Measured properties

Measurements on (NPCl2)4 (P42/n) yield a density of 2.2 g/cm³.